Values from experiment

formula & method & melting point [°C] \\
\hline
RbCd5Cl11 (incongruent) & experiment & 425 \\
(ZrO2)0.91(Y2O3)0.09 (about 9 mol% Y2O3) & experiment & 2780 \\
Cu6Si (β, incongruent) & experiment & 852 \\
Fe2B (I4/mcm, tetragonal, CuAl2 type, incongruent) & experiment & 1389 \\